PCl5 by measurement -> melting point 157 °C
CaAl4O7 (monoclinic, incongruent) by measurement -> melting point 1762 °C
KAlSi3O8 (incongruent, to KAlSi2O6 and SiO2-rich melt) by measurement -> melting point 1150 °C
Na2HPO4(H2O)12 (hydrate loses water, 12 to 2) by measurement -> melting point 36.5 °C
Na2UCl6 by measurement -> melting point 445.5 °C
LiBaF3 (incongruent) by measurement -> melting point 827 °C
KClO3 by measurement -> melting point 368 °C
Yb2SiO5 by measurement -> melting point 1979 °C